Laboratory data

Task: give the experimental result for ZnO (hexagonal).
Answer: linear thermal expansion coefficient 6.84 10⁻⁶/K